Reported measurements

As measured, BaBi10B6O25 (polycrystal, crystallized glass sample) is found to have a linear thermal expansion coefficient of 9.7 10⁻⁶/K.
As measured, HfO2 (298 to 573 K) is found to have a linear thermal expansion coefficient of 7 10⁻⁶/K.
As measured, Si (500 K) is found to have a linear thermal expansion coefficient of 3.5 10⁻⁶/K.
HfO2 (monoclinic, 99.1% purity, 0.8% ZrO2, along c, 293 to 473 K) was studied experimentally, and its linear thermal expansion coefficient equals 11.9 10⁻⁶/K.
Se (hexagonal, 293 to 313 K) was studied experimentally, and its linear thermal expansion coefficient equals 37 10⁻⁶/K.
Al2O3 (R-3c, sapphire, filament, 298 to 813 K) was studied experimentally, and its linear thermal expansion coefficient equals 7.92 10⁻⁶/K.
As measured, ZnSe (293 to 873 K) is found to have a linear thermal expansion coefficient of 8.57 10⁻⁶/K.
As measured, Th (293 to 373 K) is found to have a linear thermal expansion coefficient of 10.5 10⁻⁶/K.
As measured, TaBe12 (polycrystal, 300 to 922 K) is found to have a linear thermal expansion coefficient of 12.4 10⁻⁶/K.
As measured, Al2TiO5 (pseudobrookite, Bbmm setting, along a) is found to have a linear thermal expansion coefficient of 10.9 10⁻⁶/K.
As measured, TiO2 (P42/mnm, rutile, along c, 290.5 K) is found to have a linear thermal expansion coefficient of 9.943 10⁻⁶/K.
Mg (polycrystal, hot-extruded, 0.78% porosity) was studied experimentally, and its linear thermal expansion coefficient equals 26.27 10⁻⁶/K.